Values from experiment

[measured] CuInGeS4 (tetragonal, calculated from lattice parameters): density = 4.1 g/cm³
[measured] Al (293 K): density = 2.7 g/cm³
[measured] NaH (Fm-3m, rock salt): density = 1.4 g/cm³
[measured] Pu3Co (orthorhombic): density = 15 g/cm³